- Fe4Al13: monoclinic angle β (experimental) 107.7 °
- (Lu0.707Y0.293)2SiO5 (Ce-doped, 298 K): monoclinic angle β (experimental) 122.2 °
- Ba2K(PO3)5: monoclinic angle β (experimental) 129.17 °
- Sm2O3 (B, monoclinic): monoclinic angle β (experimental) 99.96 °
- Ca0.83Ce0.17ZrTi1.66Al0.34O7 (powder, zirconolite-2M): monoclinic angle β (experimental) 100.69 °
- CaSiO3 (wollastonite-2M): monoclinic angle β (experimental) 95.3 °
- La3Pd23.25B7.93: monoclinic angle β (experimental) 102.18 °
- MgSO4(Na2SO4)3 (vanthoffite, monoclinic): monoclinic angle β (experimental) 113.5 °
- NaMg(SO4)(OH)(H2O)2 (uklonskovite): monoclinic angle β (experimental) 90.6 °
- Hg1.24TiS2 (monoclinic, incommensurate (3+1)-dimensional layered): monoclinic angle β (experimental) 102.33 °
- ZrSe3: monoclinic angle β (experimental) 97.5 °
- Mn2(PO4)F (triplite): monoclinic angle β (experimental) 107.09 °
- BiNH4(PO3)4 (type IV): monoclinic angle β (experimental) 106.18 °
- K6P6O18(H2O)3: monoclinic angle β (experimental) 107.18 °
- Sr2MnO3.5 (300 K): monoclinic angle β (experimental) 113.25 °
- Pr2(SO4)3(H2O)8 (cell setting with a:b:c = 2.986:1:1.99): monoclinic angle β (experimental) 118 °